Experiment gives InP (for Zn, 1023 to 1173 K) an activation energy of diffusion of 0.3 eV.
Experiments find that Fe (α (bcc), impurity diffusion, for N) has an activation energy of diffusion of 0.8 eV.
Experiment gives SiO2 (amorphous, fused silica, for He, 297 to 573 K) an activation energy of diffusion of 0.242 eV.
Experiment gives CdTe (Te-saturated crystals, for Te, 783 to 1203 K) an activation energy of diffusion of 1.38 eV.
Experiments find that Zr (Im-3m, β, bcc, lattice self-diffusion, for Zr) has an activation energy of diffusion of 1.2 eV.
Experiments find that BaTiO3 (chemical diffusion, undoped, in air, for O, 1073 to 1273 K) has an activation energy of diffusion of 2.37 eV.
Experiments find that Si (interstitial mechanism term, dominant above 900 C, for Si) has an activation energy of diffusion of 4.95 eV.
Experiments find that Si (vacancy-limited, interstitial-substitutional mechanism, for Au) has an activation energy of diffusion of 3.11 eV.
Experiment gives Fe (γ, fcc, for Fe) an activation energy of diffusion of 2.9507 eV.
Experiments find that Al (Fm-3m, fcc, for Al, 573 to 923 K) has an activation energy of diffusion of 1.5 eV.
Experiment gives SiO2 (amorphous, fused silica, molecular oxygen diffusion, per molecule, for O2) an activation energy of diffusion of 1.18 eV.
Experiments find that Si (for Co) has an activation energy of diffusion of 0.53 eV.